Measured properties

[measured] SnSe: Young's modulus = 26.4 GPa
[measured] Cd: Young's modulus = 69 GPa
[measured] AlN (ceramic, averaged over window operating temperatures): Young's modulus = 310 GPa
[measured] Re (hcp): Young's modulus = 461 GPa
[measured] Y (hcp): Young's modulus = 66.1 GPa
[measured] Cr (298 K): Young's modulus = 273.2 GPa
[measured] CsI: Young's modulus = 18 GPa
[measured] BeO (ceramic, 99.5% BeO, density 2.85 g/cm3, 298 K): Young's modulus = 345 GPa
[measured] MgO (rock salt): Young's modulus = 300 GPa
[measured] Co74Fe6B20 (amorphous): Young's modulus = 179 GPa
[measured] TiAl (γ, approximate value): Young's modulus = 170 GPa
[measured] Al2O3 (amorphous, film, ALD film on Si substrate): Young's modulus = 220 GPa
[measured] UN (293 K): Young's modulus = 261.84 GPa
[measured] Ni: Young's modulus = 180 GPa
[measured] Be (approximate textbook value): Young's modulus = 300 GPa
[measured] AlN (ceramic, hexagonal): Young's modulus = 308 GPa
[measured] Al (99.5% pure, 533 K): Young's modulus = 58.45 GPa
[measured] BeO (ceramic, 1273 K): Young's modulus = 228 GPa
[measured] Si3N4 (amorphous, film, PECVD cantilever beam): Young's modulus = 238 GPa
[measured] ZrC (293 K): Young's modulus = 390 GPa
[measured] Pd80Si20 (amorphous): Young's modulus = 87 GPa
[measured] Ag (fcc): Young's modulus = 81 GPa
[measured] Pd77.5Cu6Si16.5 (amorphous): Young's modulus = 85 GPa
[measured] Fe (Im-3m, bcc, along [110]): Young's modulus = 211 GPa